Values from experiment

C (amorphous, film, i-C (diamond-like), hydrogen-free, 500 eV C+ ion beam deposited, 200 g load, elastic recovery may inflate value) by measurement -> Vickers hardness 120 GPa
YbAl3 (polycrystal, pulsed electric current sintered) by measurement -> Vickers hardness 6.8 GPa
SiC (ceramic, hot pressed) by measurement -> Vickers hardness 21 GPa
Ga2O3 (C2/m, (100) face, β) by measurement -> Vickers hardness 8.5 GPa
Nd (hexagonal) by measurement -> Vickers hardness 0.34 GPa